{"formula": "SnF4 (I4/mmm, SnF4 type)", "source": "experimental", "unit cell": "a = 4.05 Å, c = 7.93 Å"}
{"formula": "PbCl2 (C23)", "source": "experimental", "unit cell": "a = 4.53 Å, b = 7.61 Å, c = 9.03 Å"}
{"formula": "YBa2Cu2.925Fe0.075O6.97 (ceramic, 123, orthorhombic)", "source": "experimental", "unit cell": "a = 3.87 Å, b = 3.88 Å, c = 11.67 Å"}
{"formula": "Zn3BPO7 (β, hexagonal)", "source": "experimental", "unit cell": "a = 8.44 Å"}